formula, source, melting point [K]
"AlP (F-43m, sphalerite, under equilibrium phosphorus vapour pressure)", measured, 2820